Rh (298 K) was studied experimentally, and its Young's modulus equals 386.4 GPa.